Laboratory data

formula, source, density [g/cm³]
K5Pr(SO4)4 (298 K), experimental, 3.29